{"formula": "Li7Zn18 (hexagonal)", "source": "measured", "unit cell": "a = 4.362 Å, c = 2.51 Å"}
{"formula": "HfCr2 (P63/mmc, C36)", "source": "measured", "unit cell": "a = 5.064 Å, c = 16.47 Å"}
{"formula": "H2O (ice IX, 110 K)", "source": "measured", "unit cell": "a = 6.73 Å, c = 6.83 Å"}
{"formula": "Eu2O2SO4 (powder, orthorhombic)", "source": "measured", "unit cell": "b = 4.072 Å"}
{"formula": "W2.56N4 (P63/mmc, hexagonal, superlattice)", "source": "measured", "unit cell": "a = 2.87 Å, c = 11 Å"}
{"formula": "Na0.60CoO1.92 (P'3)", "source": "measured", "unit cell": "a = 4.839 Å, b = 2.83 Å, c = 16.53 Å"}
{"formula": "Li2S (cF12)", "source": "measured", "unit cell": "a = 5.72 Å"}
{"formula": "PbN2S2(NH3) (monoclinic)", "source": "measured", "unit cell": "b = 16.21 Å"}
{"formula": "Sb2S1.95Se1.05 (powder)", "source": "measured", "unit cell": "a = 11.4 Å, b = 3.88 Å, c = 11.32 Å"}
{"formula": "CoK(PO3)3 (R3)", "source": "measured", "unit cell": "a = 10.18 Å, c = 6.983 Å"}
{"formula": "Dy2O3 (monoclinic)", "source": "measured", "unit cell": "a = 13.97 Å, b = 3.519 Å, c = 8.661 Å"}
{"formula": "NaK3P2O7(H2O)4", "source": "measured", "unit cell": "a = 5.681 Å, b = 11.993 Å, c = 17.509 Å"}
{"formula": "Ca4MgAl4(PO4)6(OH)4(H2O)12 (montgomeryite)", "source": "measured", "unit cell": "a = 10.01 Å, b = 24.15 Å, c = 6.26 Å"}
{"formula": "BeO (P63mc, wurtzite, 293 K)", "source": "measured", "unit cell": "a = 2.69 Å, c = 4.39 Å"}
{"formula": "TiZn2 (P63/mmc, MgZn2 type (C14))", "source": "measured", "unit cell": "a = 5.064 Å, c = 8.21 Å"}
{"formula": "K6MnMo9O32(H2O)6 (R3)", "source": "measured", "unit cell": "a = 15.59 Å, c = 12.44 Å"}